| compound | transverse speed of sound [km/s], experimental |
|---|---|
| KAl3Si3O10(OH)2 (muscovite, displacement along [001], along [110]) | 2.16 |
| NaCl (along [100]) | 2.44 |
| CaSO4 (anhydrite, isotropic polycrystal average) | 3.13 |
| LiF (along [100], 293 K) | 4.91 |
| CaO (Fm-3m, rock salt, Hill average of single-crystal constants, 298 K) | 4.92 |
| LiIO3 (in the basal plane) | 2.57 |
| Ca5(PO4)3F (fluorapatite, isotropic polycrystalline average) | 3.81 |
| NaCl (halite, isotropic polycrystalline average) | 2.63 |
| ZnS (sphalerite, mean value for mineral) | 2.56 |
| KZnF3 (Pm-3m, perovskite, Hill average of measured single-crystal constants, 295 K) | 3.121 |
| Al | 3.13 |
| NaCl (isotropic average from single-crystal constants, 600 K) | 2.416 |
| Na0.47Ca0.53Al1.53Si2.47O8 (plagioclase, displacement along [001], along [010]) | 2.78 |
| Mg2SiO4 (forsterite, displacement along [010], along [001]) | 4.519 |
| GaAs (polarised along [1-10], along [110], 293 K) | 2.47 |
| MnO (Fm-3m, rock salt, Hill average from single-crystal constants, 303 K) | 3.581 |
| Zn4Si2O7(OH)2(H2O) (hemimorphite, isotropic aggregate, from Hill average of measured single-crystal moduli, 298 K) | 2.8 |
| BeO (ceramic, sample density 2.84 g/cm3, not fully dense) | 7.03 |
| TiO2 (P42/mnm, rutile, polarised along [110], along c, 293 K) | 5.399 |
| V2O3 (R-3c, α-Al2O3 type (trigonal), Hill average, 273 K) | 4.058 |
| NH4Al(SO4)2(H2O)12 (cubic, Hill average of single-crystal constants, 298 K) | 2.17 |
| Hg2Br2 (tetragonal, Hill average of single-crystal constants, 298 K) | 0.91 |
| TlSr2PrCu2O7 (ceramic, 1212, corrected for porosity, 10 MHz, minor 1201 phase present, 80 K) | 2.03 |
| HgTe (along [111], 290 K) | 1.26 |